Another example is Cu2ZnSiTe4, with a band gap of about 1.47 eV.

For Mg0.27Zn0.73O, Eg = 3.92 eV.